Values from experiment

- CuFeS2 (I-42d, chalcopyrite): Debye temperature (experimental) 294 K
- Mn (mostly from very low temperature heat capacity, calorimetric): Debye temperature (experimental) 410 K
- Pb (fcc, at T near the Debye temperature, diffraction): Debye temperature (experimental) 76 K
- Y (α, at 0 K, calorimetric): Debye temperature (experimental) 244.4 K
- Re (from about half the Debye temperature up to it, calorimetric): Debye temperature (experimental) 290 K
- AlAs: Debye temperature (experimental) 446 K
- Ti (hexagonal, approximate): Debye temperature (experimental) 426 K
- Co (fitted from about one third of Debye temperature up to it, resistivity): Debye temperature (experimental) 401 K
- LiCl (from low-temperature T^3 dependence, calorimetric): Debye temperature (experimental) 422 K
- Cr (calorimetric): Debye temperature (experimental) 606 K
- Zr (P63/mmc, hcp, low-temperature limit (0 K), calorimetric): Debye temperature (experimental) 291 K
- Zn3P2 (P42/nmc, tetragonal): Debye temperature (experimental) 320 K
- HfNbTaTiZr (bcc): Debye temperature (experimental) 212 K
- Ni (diffraction, 298 K): Debye temperature (experimental) 417 K
- Bi (approximate value): Debye temperature (experimental) 120 K
- CaF2 (low-temperature limit, from T^3 law, calorimetric): Debye temperature (experimental) 510 K